Measured properties

[measured] Pt (older Pb reference scale, 1000 K): Seebeck coefficient = -17.86 μV/K
[measured] Sn (tetragonal, 273 K): Seebeck coefficient = -1 μV/K
[measured] Rh (Fm-3m, A1 (fcc), absolute): Seebeck coefficient = 1 μV/K
[measured] Li (100 K): Seebeck coefficient = 4.3 μV/K
[measured] In2Mo6Se6 (near-constant high-temperature value, along c): Seebeck coefficient = -5 μV/K
[measured] Mo2B5: Seebeck coefficient = 3.2 μV/K
[measured] Sb (polycrystal, rhombohedral, 600 K): Seebeck coefficient = 40 μV/K
[measured] Bi2(Te0.92Se0.08)3 (film, 7.3e+19 carriers per cm³, n-type, 298 K): Seebeck coefficient = -196 μV/K
[measured] Ag42.5In42.5Yb15 (quasicrystal, 298 K): Seebeck coefficient = 12 μV/K
[measured] Cd3(As0.5P0.5)2 (1.9e+18 carriers per cm³, n-type, zero magnetic field, 300 K): Seebeck coefficient = -69.8 μV/K
[measured] Ag2S (P21/c, α, approximate value, n-type, 1e14-1e15 electrons per cm3, 298 K): Seebeck coefficient = -1000 μV/K
[measured] Rh0.999Fe0.001 (approximate value, near thermopower minimum, 2.55 K): Seebeck coefficient = -10 μV/K
[measured] Co (1500 K): Seebeck coefficient = -7.8 μV/K
[measured] Ag (500 K): Seebeck coefficient = 2.82 μV/K
[measured] Nb3B4: Seebeck coefficient = -5.4 μV/K
[measured] K0.3MoO3 (blue bronze, approximate, metallic phase above 182 K, along [102], 298 K): Seebeck coefficient = -60 μV/K
[measured] Sr8Al9Ga7Si30 (7e+20 carriers per cm³, type VIII clathrate, 298 K): Seebeck coefficient = -33 μV/K
[measured] Cu2GeTe3 (metallic, 298 K): Seebeck coefficient = 13 μV/K
[measured] SnSe0.9Te0.1 (polycrystal, 1e+19 carriers per cm³, p-type, perpendicular to pressing direction, 800 K): Seebeck coefficient = 322.8 μV/K
[measured] Bi0.8Sb1.2Te3 (3.7e+19 carriers per cm³, p-type, in the basal plane, 298 K): Seebeck coefficient = 134 μV/K
[measured] Ag (1173.1 K): Seebeck coefficient = 11.02 μV/K
[measured] Rb (older Pb reference scale, 300 K): Seebeck coefficient = -10.23 μV/K
[measured] MoSe2 (P63/mmc, 2H, n-type, carrier density 0.35-1.6e17 cm-3, in the basal plane): Seebeck coefficient = -900 μV/K
[measured] Bi2Te3 (4.7e+18 carriers per cm³, p-type, in the basal plane, 298 K): Seebeck coefficient = 270 μV/K
[measured] Pd (300 K): Seebeck coefficient = -9.99 μV/K
[measured] Rh (300 K): Seebeck coefficient = 0.6 μV/K
[measured] Sb2Te3 (film, 9.1e+19 carriers per cm³, p-type, in film plane, (015)-oriented film, 298 K): Seebeck coefficient = 175 μV/K
[measured] Cu2Se (p-type, hole concentration 1.4-1.7e20 per cm3, 298 K): Seebeck coefficient = 135 μV/K
[measured] CoSbS (7.7e+19 carriers per cm³, 2 at% Pd added, n-type, 298 K): Seebeck coefficient = -185 μV/K
[measured] TiN0.79: Seebeck coefficient = -5.4 μV/K
[measured] VAl6: Seebeck coefficient = 4.64 μV/K
[measured] Bi2S3 (Pnma, polycrystal, 6.1e+18 carriers per cm³, n-type, undoped, sintered, 298 K): Seebeck coefficient = -348 μV/K